Experimental results

Ti (polycrystal, commercially pure, typical mean, 273 to 813 K) by measurement -> linear thermal expansion coefficient 9.7 10⁻⁶/K
Ge25Se75 (amorphous) by measurement -> linear thermal expansion coefficient 22 10⁻⁶/K
Cr2O3 (ceramic, mean up to the upper temperature) by measurement -> linear thermal expansion coefficient 8.6 10⁻⁶/K
SiO2 (amorphous, fused silica, 273 to 373 K) by measurement -> linear thermal expansion coefficient 0.51 10⁻⁶/K
SrO (cubic, 923 to 1473 K) by measurement -> linear thermal expansion coefficient 14.4 10⁻⁶/K
Al2O3 (sapphire, 60° orientation, 293 to 773 K) by measurement -> linear thermal expansion coefficient 7.7 10⁻⁶/K
Al2SiO5 (sillimanite, along a, 298 to 1273 K) by measurement -> linear thermal expansion coefficient 2.08 10⁻⁶/K
W (commercial wire, typical value) by measurement -> linear thermal expansion coefficient 4.5 10⁻⁶/K
Sc5Si3 (293 to 723 K) by measurement -> linear thermal expansion coefficient 9.8 10⁻⁶/K
U (along a, 600 K) by measurement -> linear thermal expansion coefficient 35.1 10⁻⁶/K
SiO2 (tridymite, well-ordered tridymite S, untreated, mean over axes, 773 to 873 K) by measurement -> linear thermal expansion coefficient -3 10⁻⁶/K
LiH (298 K) by measurement -> linear thermal expansion coefficient 34.3 10⁻⁶/K
La (averaged over directions, 1000 K) by measurement -> linear thermal expansion coefficient 12.1 10⁻⁶/K
SiC (α, hexagonal, in the basal plane, 293 to 1073 K) by measurement -> linear thermal expansion coefficient 5.2 10⁻⁶/K
SiO2 (quartz (trigonal), in the basal plane, 298 K) by measurement -> linear thermal expansion coefficient 13.67 10⁻⁶/K
Cu (1200 K) by measurement -> linear thermal expansion coefficient 24.2 10⁻⁶/K